Measured properties

Rb4O6 (I-43d, powder, Pu2C3 type, Curie-Weiss fit, 100-300 K) by measurement -> Curie-Weiss temperature -6.9 K
CeNi4B (modified Curie-Weiss fit) by measurement -> Curie-Weiss temperature -10.7 K